Experimental results

## PbMoO4 (I41/a, tetragonal, along [001])
Lab-measured results
longitudinal speed of sound: 3.67 km/s

## GaP (along [110])
Lab-measured results
longitudinal speed of sound: 6.32 km/s

## Cu (298 K)
Lab-measured results
longitudinal speed of sound: 5 km/s

## SrO (Fm-3m, polycrystal, rock salt)
Lab-measured results
longitudinal speed of sound: 5.77 km/s